Experimental results

compound	refractive index (experimental)
KNd(SO4)2(H2O)2 (at 589 nm, greatest principal value)	1.571
CaAl2Si3O10(H2O)3 (at 589 nm, scolecite, middle principal value)	1.518
ZnTe (at 589 nm, cubic, point group -43m)	3.06
CdTe (at 1550 nm)	2.74
ZrSiO4 (I41/amd, at 589 nm, zircon, non-metamict, along c)	1.985
KCaAl3Si3O12(H2O)5 (at 589 nm, willhendersonite, natural, from Terni, greatest principal value)	1.517
Sc2O3 (film, at 400 nm, polycrystalline film)	2.047
Y2O3 (film, at 2500 nm, indicative, varies with preparation)	1.773
Na5.7(AlO2)5.7(SiO2)10.3(H2O)12 (at 589 nm, zeolite P, tetragonal (gismondine type))	1.482
Na4P2O6(H2O)10 (at 589 nm, monoclinic, least principal value)	1.477
InAs (film, at 3500 nm, evaporated film, substrate at 25 C)	4
CaCO3 (R-3c, at 200 nm, calcite, along c, 291 K)	1.5765